Experimental results

[lab-measured] InAs (25 g load, orientation-dependent): Knoop hardness = 380 kgf/mm²
[lab-measured] Ag (load 500 g and over): Knoop hardness = 60 kgf/mm²
[lab-measured] TiC (ceramic, cubic, 100 g load, hot pressed, 3% porosity): Knoop hardness = 2470 kgf/mm²
[lab-measured] Cr2O3: Knoop hardness = 2955 kgf/mm²